compound & method & magnetic order \\
\hline
Er0.187Ho0.813Rh4B4 & experiment & ferromagnetic \\
DyNi2B2C (collinear, moments along [110]) & experiment & antiferromagnetic \\
La0.67Sr0.33CoO3 & experiment & ferromagnetic \\
NpB2 (P6/mmm, AlB2 type) & experiment & ferromagnetic \\
Ca3Mn2O7 (Cmc21, Ruddlesden-Popper, with weak ferromagnetic component along b) & experiment & antiferromagnetic \\
MnCr2O4 (Fd-3m, normal spinel) & experiment & ferrimagnetic \\
Nd0.45Sr0.55MnO3 (A-type layered) & experiment & antiferromagnetic \\
CuFeS2 (I-42d, chalcopyrite) & experiment & antiferromagnetic \\
SmRu2Si2 & experiment & antiferromagnetic \\
CeIn3 (Pm-3m, AuCu3 type, bulk) & experiment & antiferromagnetic \\
YbMn6Ge6 & experiment & antiferromagnetic \\
Fe2O3 (P4132, γ (maghemite)) & experiment & ferrimagnetic \\
MnNi & experiment & antiferromagnetic \\
Mn3Sn (non-collinear) & experiment & antiferromagnetic \\
Co5(OH)8(H2O)2(NO3)2 & experiment & ferrimagnetic \\
Ag(SO3F)2 (at low temperatures) & experiment & ferromagnetic \\
Nd0.5Sr0.5MnO3 (perovskite, charge-ordered state below 150 K) & experiment & antiferromagnetic \\
Fe1.22Sb (P63/mmc, Ni2In type) & experiment & ferrimagnetic \\
Dy2TiMnO7 (Fd-3m, cubic pyrochlore) & experiment & ferromagnetic \\
CoPt (ordered f.c. tetragonal, c/a < 1) & experiment & ferromagnetic \\
YBa2Cu3O6 (57Fe- and 57Co-doped probe) & experiment & antiferromagnetic \\
Cr (Im-3m, bcc, incommensurate spin density wave) & experiment & antiferromagnetic \\
GdP & experiment & antiferromagnetic \\
Li2IrO3 & experiment & antiferromagnetic \\
Fe2O3 (R-3c, hematite, below Morin transition) & experiment & antiferromagnetic \\
CrF3 (rhombohedral, VF3-related) & experiment & antiferromagnetic \\
ZnMnF6 (ordered VF3 type) & experiment & ferromagnetic \\
NaDyMnWO6 (P21) & experiment & antiferromagnetic \\
LaMnO3 (A-type, ferromagnetic ab planes coupled antiferromagnetically along c) & experiment & antiferromagnetic \\
UPdGa5 & experiment & antiferromagnetic \\
NiF2 (P42/mnm, rutile, canted, weak ferromagnetic component) & experiment & antiferromagnetic \\
HoFeO3 (Pnma, orthorhombic perovskite, Fe sublattice, canted with weak ferromagnetism) & experiment & antiferromagnetic \\